Laboratory data

Experiments find that UAs2 has a Curie-Weiss temperature of 34 K.

Experiments find that (Gd0.02Y0.98)2Ti2O7 (Fd-3m, pyrochlore) has a Curie-Weiss temperature of -0.9 K.

Experiments find that (Pd0.50Ag0.50)0.99Fe0.01 has a Curie-Weiss temperature of 1 K.

Experiment gives CeRhGe (Pnma, TiNiSi type) a Curie-Weiss temperature of -56 K.

Experiment gives PrRu4As12 (Im-3, filled skutterudite) a Curie-Weiss temperature of -11 K.

Experiment gives UBe13 (Curie-Weiss fit above 150 K) a Curie-Weiss temperature of -53 K.

Experiments find that NaGdO2 has a Curie-Weiss temperature of -15 K.

Experiments find that ErB66 has a Curie-Weiss temperature of -5 K.

Experiments find that MnGeO3 (Pbca, orthopyroxene, Curie-Weiss fit above about 50 K) has a Curie-Weiss temperature of -54 K.

Experiment gives Mn3.4Ge (P63/mmc, hexagonal Ni3Sn (D0_19) type, quenched from above about 900 K) a Curie-Weiss temperature of 210 K.

Experiment gives UIr2Ge2 (LT, primitive orthorhombic) a Curie-Weiss temperature of -240 K.

Experiments find that CeMg (Pm-3m, CsCl type) has a Curie-Weiss temperature of -3 K.

Experiment gives LaVO3 (very approximate, Curie-Weiss law poorly obeyed) a Curie-Weiss temperature of -300 K.

Experiment gives Y3Fe5O12 (amorphous, roller-quenched flakes, under 3% crystalline) a Curie-Weiss temperature of -500 K.

Experiment gives Mn2F5 a Curie-Weiss temperature of -45 K.

Experiments find that MnO has a Curie-Weiss temperature of -680 K.